Q: What unit cell has been measured for NaCl (cF8)?
A: a = 5.64 Å.

Q: What unit cell has been measured for LaGe (powder, FeB type)?
A: a = 8.474 Å, b = 4.118 Å, c = 6.097 Å.

Q: What unit cell has been measured for LaLiTiO4 (P4/nmm, Ruddlesden-Popper type)?
A: a = 3.772 Å, c = 12.083 Å.

Task: give the experimental result for Mn16O28(H2O)8.
Answer: unit cell a = 8.41 Å, c = 9.8 Å

Task: give the experimental result for ErNi0.6Ge1.4 (P6/mmm, AlB2 type).
Answer: unit cell a = 4.068 Å, c = 3.97 Å

Task: give the experimental result for Ta3Ni1.5Al1.5C (Fd-3m, eta (filled Ti2Ni type)).
Answer: unit cell a = 11.51 Å

Q: What unit cell has been measured for GaN (P63mc, 5e+19 carriers per cm³, wurtzite, high-pressure grown platelets, 298 K)?
A: a = 3.189 Å, c = 5.186 Å.

Q: What unit cell has been measured for Cu10Sb3 (δ′ (hP26))?
A: a = 9.92 Å, c = 4.319 Å.

Task: give the experimental result for YbFeB4 (YCrB4 type, 298 K).
Answer: unit cell b = 11.32 Å

Task: give the experimental result for AuTm (Pm-3m, CsCl type, 298 K).
Answer: unit cell a = 3.516 Å

Q: What unit cell has been measured for TiS2 (P-3m1, CdI2 type)?
A: a = 3.412 Å.

Task: give the experimental result for Co (film, fcc, in film plane, 50 nm epitaxial on MgO(001), along [100]).
Answer: unit cell a = 3.536 Å

Q: What unit cell has been measured for ZnS (B5)?
A: a = 3.806 Å, c = 12.44 Å.

Q: What unit cell has been measured for Cu2Sb (P4/nmm, Cu2Sb type)?
A: a = 3.99 Å, c = 6.09 Å.

Task: give the experimental result for CuFeS2 (chalcopyrite).
Answer: unit cell a = 5.25 Å

Task: give the experimental result for Sr6Ga5N (trigonal).
Answer: unit cell a = 7.58 Å, c = 40.413 Å

Q: What unit cell has been measured for LaFe12B6 (R-3m, SrNi12B6 type, 298 K)?
A: c = 7.604 Å.

Task: give the experimental result for YbAlMnO4 (R-3m, (1,1)-type).
Answer: unit cell a = 3.447 Å, c = 24.97 Å

Task: give the experimental result for Na0.42WO3 (Pm-3m, cubic perovskite).
Answer: unit cell a = 3.818 Å

Q: What unit cell has been measured for Gd2Fe14B (tetragonal)?
A: a = 8.74 Å.

Task: give the experimental result for Yb (Im-3m, β, bcc, high-temperature phase, 798 C to melting point).
Answer: unit cell a = 4.44 Å

Task: give the experimental result for Pb19Sb13S35Cl7 (ardaite, monoclinic).
Answer: unit cell a = 22.09 Å, b = 21.11 Å, c = 8.05 Å

Task: give the experimental result for NaF (Fm-3m, villiaumite, annealed).
Answer: unit cell a = 4.628 Å

Q: What unit cell has been measured for W (Pm-3n, beta-W type (A15))?
A: a = 5.03 Å.

Task: give the experimental result for TlBi (cubic).
Answer: unit cell a = 3.988 Å

Task: give the experimental result for Co2U (cF24).
Answer: unit cell a = 7 Å

Q: What unit cell has been measured for BaCr2S4 (hexagonal)?
A: a = 21.969 Å, c = 3.429 Å.

Q: What unit cell has been measured for BiF3 (Fm-3m, BiF3 type)?
A: a = 5.85 Å.

Q: What unit cell has been measured for K3.86Na5.30(H3O)0.84Fe6O2(SO4)12(H2O)17 (P-3)?
A: a = 9.611 Å, c = 17.83 Å.

Q: What unit cell has been measured for RbAlSi2O6 (analcime framework, tetragonal T2, anhydrous)?
A: a = 13.2 Å, c = 13.6 Å.

Q: What unit cell has been measured for Pb5Sb4S11 (boulangerite, Pnam setting)?
A: a = 23.49 Å, b = 21.245 Å, c = 4.02 Å.

Q: What unit cell has been measured for BiOF (P4/nmm, PbFCl type)?
A: a = 3.75 Å, c = 6.22 Å.